Values from experiment

CaF2 (fluorite, 296.5 K) was studied experimentally, and its heat capacity equals 67 J/(mol K).